Values from experiment

[measured] NiO (impurity diffusion, for Co, 1073 to 1973 K): diffusion prefactor D0 = 0.0346 cm²/s
[measured] Ti (solid solution, for C, 1373 to 1873 K): diffusion prefactor D0 = 0.00302 cm²/s
[measured] Al2O3 (paired with activation energy 637 kJ/mol, for O): diffusion prefactor D0 = 1900 cm²/s
[measured] FeAl (Pm-3m, B2, for Ni): diffusion prefactor D0 = 58 cm²/s
[measured] Ni0.507Co0.493 (for Co, 1383 to 1592 K): diffusion prefactor D0 = 0.18 cm²/s
[measured] Al (fcc, impurity diffusion, for Mg): diffusion prefactor D0 = 0.149 cm²/s
[measured] Ni (for H, 285 to 627 K): diffusion prefactor D0 = 0.0048 cm²/s
[measured] CdTe (Te saturation, for In, 928 to 973 K): diffusion prefactor D0 = 0.009 cm²/s
[measured] Fe (polycrystal, γ, for Pt, 1233 to 1533 K): diffusion prefactor D0 = 2.7 cm²/s
[measured] MnO (oxygen pressure 1e-12 atm, for Mn, 1173 to 1423 K): diffusion prefactor D0 = 7.4e-07 cm²/s
[measured] U (Im-3m, γ, for Ni): diffusion prefactor D0 = 0.00054 cm²/s
[measured] Fe (Im-3m, bcc (α), measured at 250 °C and above, for H): diffusion prefactor D0 = 0.0022 cm²/s
[measured] SiC (P63mc, 6H, slow component, along (001), for Be, 1973 to 2523 K): diffusion prefactor D0 = 32 cm²/s
[measured] Fe (δ, for S, 1673 to 1733 K): diffusion prefactor D0 = 1.4 cm²/s
[measured] Mg (for Cd, along c, 733 to 898 K): diffusion prefactor D0 = 1.3 cm²/s
[measured] Al0.9785Zn0.0215 (polycrystal, for Zn, 613 to 893 K): diffusion prefactor D0 = 0.22 cm²/s